Values from experiment

## HgCr2S4 (Fd-3m)
Measured results
magnetic order: antiferromagnetic

## BiCrO3 (with weak ferrimagnetism)
Measured results
magnetic order: antiferromagnetic